- H2 (solid, triple point): melting point (lab-measured) -259.34 °C
- Ga (Cmcm, γ): melting point (lab-measured) -35.6 °C